Experiments find that CdSe (hexagonal, constant electric field) has an elastic constant C33 of 83.6 GPa. Experiments find that LiC6 (stage 1) has an elastic constant C33 of 88.6 GPa. Experiments find that Ca5(PO4)3F (fluorapatite, natural crystal, 298 K) has an elastic constant C33 of 180.5 GPa. Experiments find that MgSiO3 (perovskite, adiabatic, 298 K) has an elastic constant C33 of 485 GPa.